Laboratory data

[measured] Zr2Co11: Curie temperature = 500 °C